Experimental results

## Fe0.95O (wustite, 298 K)
Experimental results
heat capacity: 48.11 J/(mol K)

## HgSe (α, 298 K)
Experimental results
heat capacity: 54.4 J/(mol K)

## Nb2O5 (300 K)
Experimental results
heat capacity: 132 J/(mol K)

## Nb (bcc, 293 K)
Experimental results
heat capacity: 25.2 J/(mol K)

## MnO2 (P42/mnm, pyrolusite, mean over range, 290 to 321 K)
Experimental results
heat capacity: 57.9 J/(mol K)

## ZnS (300 K)
Experimental results
heat capacity: 47.8 J/(mol K)

## CoB (Pnma, B27, 298 K)
Experimental results
heat capacity: 34.6 J/(mol K)

## Li2SO4 (298 K)
Experimental results
heat capacity: 119.37 J/(mol K)

## CaSO4(H2O)0.5 (α-hemihydrate, 294.6 K)
Experimental results
heat capacity: 118.9 J/(mol K)

## FeTiO3 (300 K)
Experimental results
heat capacity: 99.7 J/(mol K)

## Y (hexagonal, 298 K)
Experimental results
heat capacity: 25.3 J/(mol K)

## Sn2P2S6 (298 K)
Experimental results
heat capacity: 240 J/(mol K)